Values from experiment

[experimental] V (Im-3m, bcc): Young's modulus = 140 GPa
[experimental] Ca5(PO4)3OH (hydroxyapatite, approximate value): Young's modulus = 110 GPa
[experimental] SiO2 (quartz, along c): Young's modulus = 97.2 GPa
[experimental] Al2O3 (ceramic, alumina of density 3.8 g/cm3, not fully dense): Young's modulus = 350 GPa
[experimental] Ni (polycrystal, hard, 293 K): Young's modulus = 219 GPa
[experimental] Cu (soft, averaged value): Young's modulus = 125 GPa
[experimental] AlN (1363 K): Young's modulus = 310 GPa
[experimental] MgO (ceramic): Young's modulus = 305 GPa
[experimental] Pd77.5Cu6Si16.5 (amorphous): Young's modulus = 90 GPa
[experimental] HfC (cubic): Young's modulus = 424 GPa
[experimental] Ti (298 K): Young's modulus = 110.4 GPa
[experimental] C (polycrystal, graphite, 298 K): Young's modulus = 10 GPa
[experimental] TiC (1253 K): Young's modulus = 412 GPa
[experimental] Fe (Im-3m, bcc, average modulus): Young's modulus = 200 GPa
[experimental] Si3N4 (ceramic, dense): Young's modulus = 320 GPa
[experimental] MgO (derived from single-crystal elastic compliances, along [111], 298 K): Young's modulus = 348.9 GPa
[experimental] Dy (polycrystal, 298 K): Young's modulus = 63.4 GPa
[experimental] CeIrIn5 (derived from measured elastic moduli, along a, 295 K): Young's modulus = 129 GPa
[experimental] B4C (whisker, along whisker axis): Young's modulus = 483 GPa
[experimental] SiC (F-43m, film, 3C, CVD, 2 um thick): Young's modulus = 435 GPa
[experimental] Li (Im-3m, bcc): Young's modulus = 11.7 GPa
[experimental] NaBr (Fm-3m, polycrystal, NaCl structure, Voigt-Reuss-Hill average of single-crystal constants, 298 K): Young's modulus = 29.26 GPa
[experimental] InSb (I, along [100], 100 K): Young's modulus = 44.1 GPa
[experimental] Al2O3 (ceramic, sintered, ca. 5% porosity): Young's modulus = 365 GPa